Reported measurements

(Y2O3)0.03(ZrO2)0.97 (ceramic, sintered) was studied experimentally, and its Young's modulus equals 200 GPa.